SiC (P63mc, 4H) | measured | breakdown field 3.1 MV/cm
GaAs (avalanche breakdown onset) | measured | breakdown field 0.4 MV/cm